According to lab measurements, (NH4)2SiF6 (β, hexagonal) has a density of 2.152 g/cm³.
In the laboratory, Mo (drawn wire) shows a density of 10.3 g/cm³.
In the laboratory, CaSO4(H2O)2 (printed as relative density) shows a density of 2.32 g/cm³.
In the laboratory, Pb3(CO3)2(OH)2 (hydrocerussite, calculated from X-ray cell) shows a density of 6.94 g/cm³.
According to lab measurements, HgS (α (cinnabar)) has a density of 8.1 g/cm³.
In the laboratory, H2O (ice Ih, 213.15 K) shows a density of 0.9247 g/cm³.
In the laboratory, Mg3(BO3)2 (kotoite, calculated from X-ray cell) shows a density of 3.06 g/cm³.
According to lab measurements, Si3N4 (ceramic, gas-pressure sintered) has a density of 3.2 g/cm³.